- Li3Ag (D8_1-3): unit cell (experimental) a = 9.94 Å
- MoSi2 (tetragonal): unit cell (experimental) a = 3.21 Å
- NiSe (film, orthorhombic, formed by annealing at about 150 C): unit cell (experimental) a = 6.26 Å, b = 3.71 Å, c = 10.8 Å
- AlMn2B2 (AlMn2B2 type): unit cell (experimental) a = 2.92 Å, b = 11.08 Å, c = 2.89 Å
- ZnO (P63mc, wurtzite, bulk, unstrained): unit cell (experimental) c = 5.21 Å
- K2Sn2S8 (monoclinic): unit cell (experimental) a = 9.58 Å, b = 10 Å, c = 14.13 Å
- Ca4Nb6Si5O24(OH)10(H2O)5 (mongolite, tetragonal): unit cell (experimental) a = 7 Å, c = 29.01 Å
- MgTe (hP4): unit cell (experimental) a = 4.54 Å
- Ce2O2S (P-3m1, La2O3 type): unit cell (experimental) a = 4.01 Å, c = 6.83 Å
- NiAs (P63/mmc, NiAs type): unit cell (experimental) a = 3.61 Å, c = 5.03 Å
- MoS2 (2H): unit cell (experimental) c = 12.29 Å
- ZnGeP2 (I-42d, chalcopyrite, 298 K): unit cell (experimental) a = 5.46 Å, c = 10.71 Å